Measured properties

CdS (300 K) | measured | hole mass 0.81 m_e
PbSe (low temperature, longitudinal) | measured | hole mass 0.078 m_e
GaAs (F-43m, zinc blende, heavy holes, 300 K) | measured | hole mass 0.48 m_e
Ge (cyclotron mass, p-type, 1e14 acceptors/cm3, heavy holes, 4 K) | measured | hole mass 0.3 m_e
Ge (isotropic band approximation, light holes) | measured | hole mass 0.04 m_e
Ga0.47In0.53As (heavy holes) | measured | hole mass 0.465 m_e
SiC (hexagonal, 300 K) | measured | hole mass 1.2 m_e
HgSe (F-43m, zinc blende) | measured | hole mass 0.78 m_e
ZnSe (density-of-states, 298 K) | measured | hole mass 0.65 m_e
InAs (from analysis with electron mass 0.021, light holes) | measured | hole mass 0.025 m_e
InAs (heavy hole, along [100]) | measured | hole mass 0.35 m_e
GaSb (F-43m, zinc-blende, heavy holes) | measured | hole mass 0.32 m_e
Ge (averaged over directions, light holes, 4 K) | measured | hole mass 0.044 m_e
InP (heavy hole, along [100]) | measured | hole mass 0.56 m_e
PbS (average weighted mass) | measured | hole mass 0.25 m_e
InSb (band curvature mass, heavy holes, 298 K) | measured | hole mass 0.4 m_e
SnSe (orthorhombic, type of average not stated; anisotropy 1:1:4, 4 K) | measured | hole mass 0.5 m_e
AgBr (Fm-3m, rocksalt, polaron mass, L point, longitudinal) | measured | hole mass 1.71 m_e
SiC (6H) | measured | hole mass 1 m_e
SiC (300 K) | measured | hole mass 1.2 m_e
Cu2Se (α, cubic) | measured | hole mass 0.5 m_e
PbTe (Fm-3m, rock-salt, L-point valence band maximum, relative to <111>, transverse) | measured | hole mass 0.022 m_e
SnS (Pnma, rhombic, longitudinal) | measured | hole mass 1 m_e
InAs (heavy hole, along [111]) | measured | hole mass 0.43 m_e
CdS (hexagonal, top valence band, in the basal plane) | measured | hole mass 0.7 m_e
CdTe (heavy hole, along [100]) | measured | hole mass 0.72 m_e
PbTe (L valleys [111], band curvature mass, longitudinal, 298 K) | measured | hole mass 0.27 m_e
Yb4As3 (As 4p holes, semimetal, low temperature) | measured | hole mass 0.275 m_e
GaAs (cubic, heavy holes) | measured | hole mass 0.53 m_e
GaP (single value) | measured | hole mass 0.6 m_e
InTe | measured | hole mass 0.26 m_e
GaAs (F-43m, zincblende, split-off, 300 K) | measured | hole mass 0.155 m_e